Experimental results

Cu (fcc, for Cu-Cu) | experimental | bond length 2.6 Å
YAlO3 (Pnma, mean over 6 neighbours, for Al-O) | experimental | bond length 1.9 Å
HgI2 (α, for Hg-I) | experimental | bond length 2.8 Å
Ca (α, ccp, for Ca-Ca, 291 K) | experimental | bond length 3.9 Å